[experimental] Ba2NaNb5O15 (at 632.8 nm, r23, at 90 MHz): Pockels coefficient = 6.2 pm/V